Reported measurements

## Zn2(AsO4)(OH) (adamite, synthetic crystals)
Measured results
density: 4.5 g/cm³

## KCr(SO4)2(H2O)12 (alum)
Measured results
density: 1.8 g/cm³

## Pt0.823Ru0.177 (composition converted from weight percent)
Measured results
density: 20 g/cm³

## PBr5
Measured results
density: 3.5 g/cm³

## W (rounded value, 298 K)
Measured results
density: 19 g/cm³

## Np (orthorhombic)
Measured results
density: 20 g/cm³

## AgP3
Measured results
density: 3.9 g/cm³

## C (fullerene)
Measured results
density: 1.7 g/cm³